Task: give the experimental result for EuTe (Fm-3m).
Answer: linear thermal expansion coefficient 13.6 10⁻⁶/K

Task: give the experimental result for Al2O3 (ceramic, 99% Al2O3 seal grade, density 3792 kg/m3).
Answer: linear thermal expansion coefficient 7.74 10⁻⁶/K

Task: give the experimental result for Sn (β, in the basal plane, 500 K).
Answer: linear thermal expansion coefficient 20.3 10⁻⁶/K

Q: What linear thermal expansion coefficient has been measured for Si3N4 (hexagonal)?
A: 2.11 10⁻⁶/K.

Q: What linear thermal expansion coefficient has been measured for Zr (commercial purity, typical)?
A: 5.22 10⁻⁶/K.

Q: What linear thermal expansion coefficient has been measured for Zr2O(PO4)2 (powder, β, along a, 298 to 1273 K)?
A: 3.9 10⁻⁶/K.

Task: give the experimental result for Al (approximate, 373 to 673 K).
Answer: linear thermal expansion coefficient 25 10⁻⁶/K

Task: give the experimental result for Y (hexagonal).
Answer: linear thermal expansion coefficient 10.8 10⁻⁶/K

Q: What linear thermal expansion coefficient has been measured for Cr (electrodeposit, on reheating, 293 to 1073 K)?
A: 9.8 10⁻⁶/K.

Q: What linear thermal expansion coefficient has been measured for YCa4O(BO3)3 (along c, 293 to 473 K)?
A: 9.17 10⁻⁶/K.

Q: What linear thermal expansion coefficient has been measured for B (800 K)?
A: 6.2 10⁻⁶/K.

Task: give the experimental result for Mg1.9Zn0.1Al4Si5O18 (hexagonal cordierite (indialite structure), average over axes, (2a+c)/3, 298 to 1083 K).
Answer: linear thermal expansion coefficient 1.06 10⁻⁶/K